formula & method & refractive index \\
\hline
Ni (at 632.8 nm) & experiment & 1.97 \\
SrTiO3 (at 400 nm) & experiment & 2.65 \\
BaCa(CO3)2 (P21/m, at 589 nm, barytocalcite, least principal value) & experiment & 1.525 \\
CsBr (at 4300 nm) & experiment & 1.6679 \\
CaF2 (infrared window material) & experiment & 1.39 \\
SiO2 (amorphous, at 486.1 nm, 291 K) & experiment & 1.4632 \\
BaB2O4 (at 633 nm, in the basal plane) & experiment & 1.669 \\
KH2PO4 (at 1000 nm, along c) & experiment & 1.47 \\
CoF2 (at 589 nm, along c) & experiment & 1.547 \\
Mn7(AsO4)2(OH)8 (P21/c, at 540 nm, allactite, greatest principal value) & experiment & 1.7841 \\
Mg2Ge (at 550 nm, approximate value) & experiment & 3.9 \\
Pb2Mn2Si2O9 (Pbcn, at 589 nm, kentrolite, greatest principal value) & experiment & 2.31 \\
Cs2Mn(SO4)2(H2O)6 (at 434 nm, least principal value) & experiment & 1.5046 \\
Ca4B4(BO4)(SiO4)3(OH)3(H2O) (at 589 nm, bakerite, least principal value) & experiment & 1.624 \\
ZrSiO4 (I41/amd, at 589 nm, zircon, pure synthetic, along c) & experiment & 1.984 \\
WSi2 (I4/mmm, at 400 nm, C11b, in the basal plane) & experiment & 3.793 \\
NaCl (Fm-3m, at 2357 nm, rock salt) & experiment & 1.526 \\
SiC (at 589 nm, moissanite, along c) & experiment & 2.691 \\
NaHoF4 (P-6, hexagonal, along c) & experiment & 1.51 \\
Al2SiO4F1.654(OH)0.346 (at 589 nm, topaz, middle principal value) & experiment & 1.6155 \\
SiO2 (at 589 nm, low cristobalite, in the basal plane) & experiment & 1.487 \\
C (diamond, visible light, early historical measurement) & experiment & 2.44 \\
ZnSO4 (at 589 nm) & experiment & 1.669 \\
PbMoO4 (at 589 nm, wulfenite, single listed value) & experiment & 2.4 \\
Ca3Fe2(SiO4)3 (Ia-3d, at 589 nm, andradite garnet, natural demantoid gem) & experiment & 1.88 \\
SiO2 (at 589 nm, α-cristobalite, least principal value) & experiment & 1.484 \\
GaAs0.875P0.125 (polycrystal, at 1030 nm, Se- or Te-doped, n~1e18 cm-3, 300 K) & experiment & 3.41 \\
MgCaB6O11(H2O)6 (at 589 nm, hydroboracite, middle principal value) & experiment & 1.534 \\
NaTmF4 (P-6, hexagonal, in the basal plane) & experiment & 1.476 \\
Ge (at 5300 nm) & experiment & 4.015 \\
MnFe2(PO4)2(OH)2(H2O)8 (P21/c, at 589 nm, pseudolaueite, least principal value) & experiment & 1.626 \\
KNbO3 (at 532 nm, orthorhombic, least principal value) & experiment & 2.2029 \\